YbC2 (I4/mmm, tetragonal, larger face-centred tetragonal cell) | experimental | unit cell a = 5.12 Å, c = 6.09 Å
NiI2 (R-3m, CdCl2 type) | experimental | unit cell a = 3.927 Å
BaSm0.5Nb0.5O3 (tetragonal perovskite, cell of 8 formula units) | experimental | unit cell c = 8.518 Å
Ag2S (h1, bcc, 573 K) | experimental | unit cell a = 4.89 Å